Measured properties

Sr2SmSbO6 (tetragonal) | lab-measured | unit cell a = 8.335 Å, c = 8.295 Å
Cu0.1Zn0.9Fe2O4 (a, b, c reported as unequal) | lab-measured | unit cell a = 8.454 Å, b = 8.448 Å, c = 8.463 Å